Tl3PS4 (K3PS4 type) by measurement -> unit cell a = 8.733 Å, b = 10.849 Å, c = 8.959 Å